Values from experiment

[experimental] Nd (at very low temperatures): magnetic order = antiferromagnetic
[experimental] ZrZn2 (high purity): magnetic order = ferromagnetic
[experimental] Fe2O3 (R-3c, hematite, below the Morin transition; weakly ferromagnetic at room temperature): magnetic order = antiferromagnetic
[experimental] NiNb3S6: magnetic order = antiferromagnetic
[experimental] GdPtBi (half-Heusler): magnetic order = antiferromagnetic
[experimental] Cr (Im-3m, bcc, bulk): magnetic order = antiferromagnetic
[experimental] La0.56Y0.14Ca0.3MnO3 (Pnma, ceramic): magnetic order = ferromagnetic
[experimental] ThCu3Mn4O12: magnetic order = ferrimagnetic